Measured properties

| compound | magnetic order, experimental |
|---|---|
| FeUO4 (Pbcn, orthorhombic Pbcn, below 42 K; Fe sublattice ferromagnetic, U spins antiferromagnetically coupled) | ferromagnetic |
| Ba2FeWO6 (B-site ordered perovskite) | antiferromagnetic |
| NaV2O4 (Pnma, calcium ferrite type, incommensurate helical) | antiferromagnetic |
| Nd | antiferromagnetic |
| FeH3(PO4)2(H2O)2.5 (powder, canted spins in both sublattices, 4.2 K) | ferrimagnetic |
| MnAu2 (metamagnetic, ferromagnetic in high applied field) | antiferromagnetic |
| Cs2CuCl4 (tetragonal, ferromagnetic planes, weak antiferromagnetic interlayer coupling) | antiferromagnetic |
| Zn0.90Fe0.10O (P63mc, film, wurtzite, observed at room temperature, sputtered on Al2O3 (0001), 298 K) | ferromagnetic |
| La2CuO4 (undoped parent compound) | antiferromagnetic |
| Co2MnGa | ferromagnetic |
| KFe3(SO4)2(OH)6 (R-3m, powder, jarosite, 120 degree q=0 structure, antiferromagnetic stacking along c) | antiferromagnetic |
| Fe0.66Ti0.34 | antiferromagnetic |
| Fe3GeTe2 (monolayer) | ferromagnetic |
| Co90Zr9Cr1 | ferromagnetic |
| YCrO3 (orthorhombic, canted) | antiferromagnetic |
| SrCoO3 (film, perovskite, epitaxial on (001) SrTiO3, electrochemically oxidised, delta ~0.5 in SrCoO2.5+delta) | ferromagnetic |
| La0.7Ca0.1MnO3 (polycrystal, Ca-deficient, nominal composition) | ferromagnetic |
| MnCu2Sn (Fe3Al type) | ferromagnetic |
| TbMn1.6Fe0.4 (polycrystal) | ferromagnetic |
| MnTe (hexagonal layer Mn lattice) | antiferromagnetic |
| CeRu2Ge2 (I4/mmm, ThCr2Si2 type, along c) | ferromagnetic |
| MnAu2 (metamagnetic, in weak fields) | antiferromagnetic |
| K2NiF4 (K2NiF4 type) | antiferromagnetic |
| CuCs2Cl4(H2O)2 | ferromagnetic |